Fe0.94Ru0.06 (Im-3m, cI2) by measurement -> unit cell a = 2.883 Å
FeWO4 (wolframite) by measurement -> unit cell a = 4.75 Å, b = 5.72 Å, c = 4.97 Å
NpO2 (cubic) by measurement -> unit cell a = 5.436 Å
Fe6Cr16NiC6 (Fm-3m, Cr23C6 type) by measurement -> unit cell a = 10.62 Å
BaAl2O4 (P6322) by measurement -> unit cell a = 5.224 Å, c = 8.795 Å
PbLi (bcc, 502 K) by measurement -> unit cell a = 3.567 Å
CaCoBP2O8(OH)(H2O)2 (triclinic) by measurement -> unit cell a = 6.579 Å, b = 7.832 Å, c = 8.817 Å
Eu2C3 (I-43d, Pu2C3 type) by measurement -> unit cell a = 8.368 Å
AlAs (F-43m, zincblende, approximate) by measurement -> unit cell a = 5.65 Å
AlOOH (boehmite) by measurement -> unit cell a = 3.7 Å, b = 12.277 Å, c = 2.868 Å
HfH2 (tetragonal (fct), face-centred tetragonal cell, 300 K) by measurement -> unit cell a = 4.919 Å, c = 4.363 Å
CoTe (NiAs type) by measurement -> unit cell a = 3.89 Å
Mn2La8(SiO4)6O2 (P63/m, apatite) by measurement -> unit cell a = 9.63 Å, c = 7.08 Å
GaP0.6As0.4 by measurement -> unit cell a = 5.53 Å
WO3 (δ (triclinic, P-1), 293 K) by measurement -> unit cell a = 7.313 Å, b = 7.525 Å, c = 7.689 Å
YBa2Cu3O6.34 (tetragonal) by measurement -> unit cell a = 3.86 Å, c = 11.786 Å